Values from experiment

compound & method & Debye temperature [K] \\
\hline
CoO (Fm-3m, rock salt, elastic, 295 K) & experiment & 515.5 \\
RbBr (from heat capacity at T near half the Debye temperature, calorimetric) & experiment & 132 \\
KBr (fitted to room-temperature data, calorimetric, 298 K) & experiment & 177 \\
C (Fd-3m, diamond) & experiment & 1870 \\
Zn (low-temperature limit T to 0, calorimetric) & experiment & 337 \\
Pb0.884Cd0.116Te (powder, from fit of thermal expansion V(T), diffraction) & experiment & 130.1 \\
Al (fit over the temperature range, calorimetric, 19 to 773 K) & experiment & 398 \\
Ti0.55Nb0.45 (read from smoothed curve through measured alloy data, calorimetric) & experiment & 229 \\
Pt (fit to specific heat near half the Debye temperature, calorimetric) & experiment & 225 \\
MgAl2O4 (spinel) & experiment & 950 \\
Cu2GeSe3 & experiment & 170 \\
Ag (Bloch-Grüneisen fit to resistivity, resistivity) & experiment & 223 \\